{"formula": "Th2Fe17 (weighted average over sites, for Fe, 85 K)", "source": "lab-measured", "ordered moment [μB]": 1.97}
{"formula": "Fe3Al (Fm-3m, ordered Fe3Al type, alpha site, four Fe and four Al nearest neighbours, for Fe, 298 K)", "source": "lab-measured", "ordered moment [μB]": 1.46}
{"formula": "Er (P63/mmc, hcp, conical spiral, component parallel to c, for Er, along c)", "source": "lab-measured", "ordered moment [μB]": 7.6}
{"formula": "KNiF3 (perovskite, for Ni)", "source": "lab-measured", "ordered moment [μB]": 2.2}
{"formula": "SbNMn3 (T1 tetragonal (c/a > 1), Mn(I,II) sites, total moment, for Mn)", "source": "lab-measured", "ordered moment [μB]": 4.3}
{"formula": "MnS (β, cubic, for Mn)", "source": "lab-measured", "ordered moment [μB]": 5}
{"formula": "YBaCo4O7 (Pna21, orthorhombic Pbn2_1, Co in triangular layers, for Co, 2 K)", "source": "lab-measured", "ordered moment [μB]": 3.29}
{"formula": "Sr2MnO4 (K2NiF4 type, for Mn, along c)", "source": "lab-measured", "ordered moment [μB]": 2.42}
{"formula": "Rb2FeCl5(H2O) (for Fe)", "source": "lab-measured", "ordered moment [μB]": 4.06}
{"formula": "MnPt3 (Pm-3m, Cu3Au type, for Pt, 77 K)", "source": "lab-measured", "ordered moment [μB]": 0.17}
{"formula": "Fe0.5Pd0.5 (disordered fcc, approximate, for Fe)", "source": "lab-measured", "ordered moment [μB]": 3}
{"formula": "TmAl (Pbcm, site I, for Tm, 4.2 K)", "source": "lab-measured", "ordered moment [μB]": 5.5}